[experimental] LiF (rock salt, for Li-F): bond length = 2.01 Å
[experimental] CsI (Pm-3m, CsCl structure, for Cs-I, 298 K): bond length = 3.9548 Å
[experimental] K2Zr2O5 (Pnna, β, shortest of six K-O distances, for K-O): bond length = 2.57 Å
[experimental] Pu5Rh3 (P4/ncc, Pu5Rh3 type, for Pu-Pu): bond length = 3.01 Å